Experimental results

compound	bond length (lab-measured) [Å]
NaFe3B3Al6Si6O30F (mean Si-O distance in the silicate tetrahedra, for Si-O)	1.618
Co8As3O16 (R-3m, cobalt aerugite, shortest As-O, tetrahedral As(2), for As-O)	1.68
U2AlCu3 (P63/mmc, MgZn2 type, for U-U)	2.939
Ca0.98Mn0.93Mg0.09SiO4 (Pnma, olivine, mean of SiO4 tetrahedron, for Si-O)	1.635
Y0.4Pr0.6Ba2Cu3O7 (orthorhombic, Cu(2)-O(2) bond, for Cu-O)	1.9459
Eu4B4O11F2 (C2/c, shortest Eu-O at Eu1 site, for Eu-O, 293 K)	2.371
Na3NpF8 (for Np-F)	2.19
FeNbO4 (P2/c, polycrystal, monoclinic, for Fe-O, 298 K)	1.93
UBC (UBC type (oC12), for U-C)	2.35
Fe (amorphous, film, first peak of RDF(r), for Fe-Fe, 4.2 K)	2.55
K2Ce(NO3)5(H2O)2 (Fdd2, shortest of several, for K-O)	2.749
CeO2 (Fm-3m, fluorite type, for Ce-O)	2.34
MnBr2 (CdX2 type (layered), for Mn-Br)	2.727
NbC (Fm-3m, NaCl type, for Nb-C)	2.22
Hf (A3, for Hf-Hf, 293 K)	3.15
NaAuCl4(H2O)2 (for Au-Cl)	2.28
P3N3Br6 (Pnma, cyclic trimer, orthorhombic, shorter of two listed P-N bonds, molecular crystal, for P-N)	1.55
Na2Mg(NH2BH3)4 (I41/a, for Mg-N)	2.104
HBO2 (II, monoclinic, mean in tetrahedral BO4 units, for B-O)	1.472
CaCO3(H2O)6 (C2/c, shortest C-O, in carbonate ion, for C-O, 153 K)	1.283
Dy (α, hP2, for Dy-Dy, 298 K)	3.504
K (Im-3m, bcc, for K-K, 298 K)	4.61
InSb (F-43m, sphalerite (B3), for In-Sb)	2.806
CuCl2(H2O)2 (Pmna, for Cu-O)	1.959